Laboratory data

Experiment gives GaMg (tI32) a unit cell of a = 10.53 Å, c = 5.53 Å. Experiment gives Hg3In2Te6 (F-43m, powder, defect zincblende, 298 K) a unit cell of a = 6.293 Å. Experiments find that Si (diffraction calibration standard) has a unit cell of a = 5.431 Å. Experiment gives O (γ, cP16, above 43.6 K) a unit cell of a = 6.83 Å. Experiments find that CaMgSi2O6 (diopside) has a unit cell of a = 9.73 Å, b = 8.91 Å, c = 5.25 Å. Experiment gives Tl0.5Pb0.5Sr2CuO5 (P4/mmm) a unit cell of a = 3.731 Å, c = 8.98 Å. Experiments find that LuRu2 (P63/mmc, MgZn2 type (C14)) has a unit cell of a = 5.213 Å, c = 8.732 Å. Experiment gives HgS (hexagonal) a unit cell of a = 4.15 Å, c = 9.5 Å. Experiments find that Ca9.4(SiO4)3(SO4)3Cl0.8 (chlorellestadite, hexagonal, CaCl2-deficient, along c) has a unit cell of c = 6.895 Å. Experiment gives NiPtF6 (R-3, powder, LiSbF6 type) a unit cell of a = 4.94 Å, c = 13.69 Å. Experiments find that MnB2 has a unit cell of a = 3.009 Å, c = 3.039 Å. Experiment gives GdAu2 (I4/mmm, MoSi2 type) a unit cell of a = 3.732 Å, c = 9.014 Å.